{"formula": "KNb2O5F (tetragonal)", "source": "experimental", "unit cell": "a = 12.632 Å, c = 3.95 Å"}
{"formula": "GeSe (orthorhombic)", "source": "experimental", "unit cell": "a = 10.79 Å, b = 3.82 Å, c = 4.38 Å"}
{"formula": "Mg3P2 (Ia-3, anti-Mn2O3 type)", "source": "experimental", "unit cell": "a = 12.03 Å"}
{"formula": "MoN (Fm-3m, film, B1, after annealing at 6 GPa and 1200 C, minority phase)", "source": "experimental", "unit cell": "a = 4.24 Å"}